Experimental results

In the laboratory, CoSbS (Pbca, at 700 nm, paracostibite, R2, natural mineral) shows a reflectance of 50.9 %.
According to lab measurements, PbS (at 60000 nm, galena, natural crystal) has a reflectance of 80 %.